Measured properties

In the laboratory, (NH4)2SO4 (at 550 nm) shows a refractive index of 1.53. According to lab measurements, Ca4(OH)2Si6O15(H2O)3 (at 589 nm, gyrolite, in the basal plane) has a refractive index of 1.548.